When Li (bcc, 293 K) is measured, the resistivity is 9.446 μΩ cm. When Rh (Fm-3m, fcc, 295 K) is measured, the resistivity is 4.81 μΩ cm. Researchers measured Au0.982Ag0.018 (99 wt% Au, 100 K) and found that its resistivity is 1.2 μΩ cm. Researchers measured Cu (conductivity, rounded value, 298 K) and found that its resistivity is 1.7 μΩ cm. Researchers measured Mo (2800 K) and found that its resistivity is 80.5 μΩ cm. When Zn (Special High Grade zinc, 99.99% pure, 293 K) is measured, the resistivity is 5.916 μΩ cm. Researchers measured Fe (673 K) and found that its resistivity is 43.3 μΩ cm. When Ag (residual resistivity subtracted, 200 K) is measured, the resistivity is 1.04 μΩ cm.